composition, source, formation enthalpy [kcal/mol]
PbCO3, measured, -166.7
Ba(CNO)2 (298 K), measured, -209.6
"SiO2 (quartz, 298 K)", measured, -209.9
CsCl (298 K), measured, -106.9
ThS2 (298 K), measured, -149.3
PbCl2, measured, -83
Ta2Si (298 K), measured, -30.7
"MnV2O6 (powder, from the elements, 298.15 K)", measured, -477.9
PuF3 (298 K), measured, -375
"CdI2 (CdI2 type, 298 K)", measured, -48
"TiO (Fm-3m, NaCl type, 298 K)", measured, -135
Be2C (298.15 K), measured, -27.96
"BeO (α, 298 K)", measured, -145.4
CrO3, measured, -137.1
Na2SO4 (298 K), measured, -330
Sn(SO4)2 (298 K), measured, -393.4